Laboratory data

[lab-measured] VN (face-centred cubic, microhardness, approximate): Vickers hardness = 1520 kgf/mm²
[lab-measured] SiC (ceramic, typical structural ceramic, HV0.5): Vickers hardness = 2500 kgf/mm²
[lab-measured] WC (film, CVD coating, microhardness, approximate value): Vickers hardness = 1700 kgf/mm²
[lab-measured] Al2O3 (ceramic, HV0.1, medical grade, grain size 4.5 um): Vickers hardness = 1800 kgf/mm²